bismuth telluride iodide
Band gap: 0.38 eV

Bi2K
Band gap: 0 eV